PbSnS₃ is characterized by a band gap of around 1.05 eV. With a band gap of 1.5 eV, Sm₂Mn₃Sb₄S₁₂ is a semiconductor. The band gap in K₂Ag₂Sn₂S₆ amounts to approximately 2.43 eV. Mo₆S₈ is a metallic conductor, and has no band gap.